Reported measurements

In the laboratory, TbCo2B2 (approximate) shows a Néel temperature of 19 K. According to lab measurements, Pb(Fe0.5Nb0.5)O3 (powder, approximate) has a Néel temperature of 145 K. According to lab measurements, Sr2CoWO6 has a Néel temperature of 22 K. In the laboratory, MnS shows a Néel temperature of 165 K. According to lab measurements, Tb (extrapolated to 1 bar from high-pressure data) has a Néel temperature of 227 K. In the laboratory, SmBi (Fm-3m, NaCl type) shows a Néel temperature of 8.6 K. According to lab measurements, NiO (nonstoichiometric Ni-deficient Ni(1-δ)O, prepared at 400 C, in 7 T field) has a Néel temperature of 480 K. In the laboratory, Ce2RhSi3 (AlB2-derived hexagonal) shows a Néel temperature of 6 K. According to lab measurements, Fe2As (P4/nmm, Cu2Sb type) has a Néel temperature of 353 K. According to lab measurements, LaFeO3 (orthorhombic perovskite) has a Néel temperature of 738 K. In the laboratory, CrTe0.25Sb0.75 shows a Néel temperature of 520 K. According to lab measurements, Rb2Co0.7Mg0.3F4 has a Néel temperature of 42.8 K. According to lab measurements, EuHfO3 (orthorhombic perovskite) has a Néel temperature of 3.9 K. In the laboratory, Ni(OH)2 (powder, 3 um particles) shows a Néel temperature of 24.8 K. In the laboratory, Gd3I3C (upper of two magnetic transitions) shows a Néel temperature of 100 K. According to lab measurements, YbFeO3 has a Néel temperature of 632 K.